Experimental results

## TiZrNbTa (polycrystal, as-cast, arc-melted)
Experimental results
Young's modulus: 89 GPa

## Si (film, approximate, polysilicon film)
Experimental results
Young's modulus: 160 GPa

## ZrSiO4 (I41/amd, ceramic, zircon, 298 K)
Experimental results
Young's modulus: 165 GPa

## Al2O3 (whisker, along its axis)
Experimental results
Young's modulus: 410 GPa